| formula | saturation moment per atom [μB], measured |
|---|---|
| Ni0.4Zn0.6Fe2O4 (Fd-3m, spinel, inversion parameter 0.2) | 0.743 |
| Pr0.47Dy0.53Co2 (4.2 K) | 0.577 |
| Cs2MnNiF6 (12R) | 0.24 |
| MnAlGe (P4/nmm, Cu2Sb type) | 0.567 |